Measured properties

Researchers measured TeO3 (relative to I-125 in Cu source, for Te) and found that its isomer shift is -1.07 mm/s.
Researchers measured ICl (against ZnTe, 127I scale, for I) and found that its isomer shift is -0.62 mm/s.
Researchers measured CsSnF3 (against alpha-Sn, for Sn, 80 K) and found that its isomer shift is 0.93 mm/s.
Researchers measured KMg3AlSi3O10(OH)2 (phlogopite, relative to metallic iron; Fe2+ substituent, trans octahedral site, for Fe, 298 K) and found that its isomer shift is 1.17 mm/s.
When Gd2Zr2O7 (P type, relative to 155Eu/154SmPd3 source at 12 K, for Gd, 12 K) is measured, the isomer shift is 0.55 mm/s.
Researchers measured SmCo2Fe2B (2c site, relative to RhFe, for Fe, 298 K) and found that its isomer shift is -0.204 mm/s.
Researchers measured CaLaBaCu2.97Fe0.03O7 (P4/mmm, relative to metallic Fe at RT; doublet A, Fe at Cu(1) chain site, fourfold oxygen coordination, for Fe, 298 K) and found that its isomer shift is 0.101 mm/s.
When GaSb (vs CuI; dilute 129I impurity from implanted 129mTe, as-implanted non-substitutional site, for I, 4.2 K) is measured, the isomer shift is -1.05 mm/s.
Researchers measured Cs (relative to BaAl4, corrected for zero-point motion, for Cs, 4.2 K) and found that its isomer shift is -0.164 mm/s.
Researchers measured Te3Cl2 (polycrystal, trigonal bipyramidal Te site, relative to Zn125mTe, for Te, 4.2 K) and found that its isomer shift is 0.6 mm/s.
Researchers measured Fe4(Fe(CN)6)3 (Prussian Blue, relative to iron metal; Fe(II) site, Fe(CN)6; hydrated, for Fe, 298 K) and found that its isomer shift is -0.04 mm/s.
When YbSi2 (relative to YbAl2, for Yb, 4.2 K) is measured, the isomer shift is 0.02 mm/s.
When Ge0.70Te0.30 (amorphous, film, relative to 125Sb in Cu source, as-sputtered, for Te) is measured, the isomer shift is 0.17 mm/s.
When FeF3(H2O)3 (against metallic iron, for Fe, 298 K) is measured, the isomer shift is 0.445 mm/s.
When SnO2 (film, relative to CaSnO3 at room temperature, for Sn, 300 K) is measured, the isomer shift is -0.04 mm/s.
When Fe2.82O4 (spinel, relative to iron, octahedral B-site Fe2.5+, for Fe, 298 K) is measured, the isomer shift is 0.65 mm/s.